Laboratory data

- Pt0.831Pd0.169 (liquidus): melting point (experimental) 1755 °C
- AlCl3 (compound also sublimes): melting point (experimental) 190 °C
- LiYb(SO4)2 (incongruent): melting point (experimental) 650 °C
- In (fct): melting point (experimental) 156 °C
- Fe3O4 (magnetite): melting point (experimental) 1591 °C
- La3In5 (congruent): melting point (experimental) 1185 °C
- LiBO2: melting point (experimental) 845 °C
- NbF2(SO3F)3 (powder): melting point (experimental) 120 °C
- TiAl (incongruent): melting point (experimental) 1472 °C
- H2SeO4: melting point (experimental) 62.4 °C
- Li3CrCl6: melting point (experimental) 574 °C
- VCl2 (hexagonal): melting point (experimental) 1350 °C
- Ga0.47In0.53As (approximate): melting point (experimental) 1100 °C
- SnS (herzenbergite): melting point (experimental) 880 °C
- MnMoO4 (α): melting point (experimental) 1130 °C
- SiCl4: melting point (experimental) -70.4 °C
- MoB12 (congruent): melting point (experimental) 2020 °C
- Mg2TiO4 (cubic): melting point (experimental) 1732 °C
- CeN (cubic): melting point (experimental) 2557 °C
- Gd (bcc): melting point (experimental) 1313 °C
- As2Se3 (P21/c, monoclinic): melting point (experimental) 358 °C
- Cd (distorted hcp): melting point (experimental) 321 °C
- Mn3Al2Si3O12: melting point (experimental) 1198 °C
- MnCl2: melting point (experimental) 654 °C
- Fe3O4 (spinel): melting point (experimental) 1594 °C
- CuAu (Fm-3m, disordered fcc, solidification on cooling the melt): melting point (experimental) 889 °C
- NaCl (Fm-3m, NaCl type): melting point (experimental) 804 °C
- AsH3 (triple point): melting point (experimental) -116.93 °C
- NdS: melting point (experimental) 2137 °C
- ZrC: melting point (experimental) 3535 °C
- Ga2PbGeSe6 (congruent): melting point (experimental) 687 °C
- La2O3: melting point (experimental) 2320 °C